Laboratory data

composition, source, bond length [Å]
"CsAl(SO4)2(H2O)12 (alum, water H2O(2), second H, for O-H)", lab-measured, 0.99
"NH4Cl (NaCl type, higher-temperature form, for N-Cl)", lab-measured, 3.3
"Sr2GeS4 (P21/m, monoclinic, to S(1), for Ge-S)", lab-measured, 2.2
"ClF2SbF6 (P-1, Sb(1) site, shortest, for Sb-F)", lab-measured, 1.8
"FeSi2 (Cmce, OsSi2 type, for Fe-Fe, 298 K)", lab-measured, 3
"RuSb2 (Pnnm, powder, marcasite, four of the six bonds, for Ru-Sb)", lab-measured, 2.6
"FeTe (NiAs type, for Fe-Te)", lab-measured, 2.6
"CdTe (zincblende, for Cd-Te, 298 K)", lab-measured, 2.8
"Tm (P63/mmc, hcp, for Tm-Tm)", lab-measured, 3.5
"Cl2 (solid, intramolecular distance in the solid, for Cl-Cl)", lab-measured, 2
"MnSO4 (orthorhombic, 2 shorter bonds of distorted MnO6 octahedron, for Mn-O)", lab-measured, 2.1
"Mg2SiO4 (β-spinel, average distance, for Si-O)", lab-measured, 1.6
"PbCuAsO4 (P-1, for Pb-O)", lab-measured, 2.3
"FeF2 (P42/mnm, rutile, two axial bonds of octahedron, for Fe-F)", lab-measured, 2
"Ni (for Ni-Ni, 298 K)", lab-measured, 2.5
"YBa2Cu3O6.64 (Pmmm, orthorhombic, Cu(1)-O(1) bond, for Cu-O)", lab-measured, 1.8